Reported measurements

FeOOH (goethite (α), weak ferromagnetism of an antiferromagnet, approximate) was studied experimentally, and its Curie temperature equals 120 °C. As measured, Bi0.5La0.1Sr0.4MnO3 (ceramic, tetragonal perovskite-type) is found to have a Curie temperature of 65 °C. As measured, Co0.8Cr0.2 (bulk alloy, approximate) is found to have a Curie temperature of 150 °C. Fe9S10 (hexagonal pyrrhotite, ferrimagnetic only between gamma-transition and Curie point) was studied experimentally, and its Curie temperature equals 270 °C. Co0.8Zn0.2Fe2O4 (Fd-3m, powder, spinel, M-T curve in 0.05 T) was studied experimentally, and its Curie temperature equals 369 °C. Ni0.5Zn0.5Fe2O4 was studied experimentally, and its Curie temperature equals 260 °C. BaFe12O19 (ceramic, hexagonal, approximate) was studied experimentally, and its Curie temperature equals 450 °C. MgFe2O4 (spinel, 0.18 Mg on A sites) was studied experimentally, and its Curie temperature equals 355 °C. Ni0.37Co0.63 was studied experimentally, and its Curie temperature equals 930.8 °C. As measured, Sm0.8Zr0.2(Fe0.75Co0.25)11.4Ti0.6 (I4/mmm, ThMn12 type, annealed at 1050 C and rapidly cooled) is found to have a Curie temperature of 600 °C. Mg1.0267Fe1.96Nb0.0133O4 (Fd-3m, ceramic, spinel, slowly cooled from 1200 C) was studied experimentally, and its Curie temperature equals 367 °C. As measured, Fe40Ni40B20 (amorphous) is found to have a Curie temperature of 390 °C. Ni0.8051Fe0.1587Mo0.0159Cr0.0203 was studied experimentally, and its Curie temperature equals 411 °C. As measured, CoZn is found to have a Curie temperature of 195 °C. As measured, Fe0.942Si0.058 (polycrystal, 3 wt% Si, 25 um ribbon) is found to have a Curie temperature of 730 °C. As measured, Fe0.64Ni0.32Co0.04 (cubic) is found to have a Curie temperature of 230 °C. As measured, Fe0.717Al0.283 (16 wt% Al, Alperm) is found to have a Curie temperature of 400 °C. Li0.85Fe1.35Mn0.02Ti0.7Al0.1O4 (ceramic) was studied experimentally, and its Curie temperature equals 247 °C. As measured, Co0.936Mo0.064 (γ, 10 wt% Mo solid solution) is found to have a Curie temperature of 700 °C. As measured, Sm2Fe17N2.3 is found to have a Curie temperature of 477 °C. As measured, BaFe11.6Ni0.2Zr0.2O19 (powder, M-type hexaferrite, treated at 1070 C) is found to have a Curie temperature of 398 °C. Fe0.879Si0.121 (6.5 wt% Si) was studied experimentally, and its Curie temperature equals 690 °C. As measured, Ni0.799Fe0.170Mo0.031 (γ, 79 wt% Ni, 5 wt% Mo supermalloy) is found to have a Curie temperature of 400 °C. As measured, Ni is found to have a Curie temperature of 368 °C.